Measured properties

| composition | elastic constant C11 [GPa], experimental |
|---|---|
| TeO2 (paratellurite, 293 K) | 56 |
| CoO (298 K) | 262 |
| ZnSe (average of literature data) | 88 |
| Ge | 128 |
| CdS | 91 |
| CsI (80 K) | 27 |
| Zn (adiabatic, 298 K) | 161 |
| GaAs (cubic, adiabatic, 298 K) | 119 |
| CdTe | 53 |
| Ti0.9064Cr0.0936 (Im-3m, β (bcc), brine quenched, 298 K) | 133 |
| SrF2 (4 K) | 129 |
| Th (cubic, 298 K) | 77 |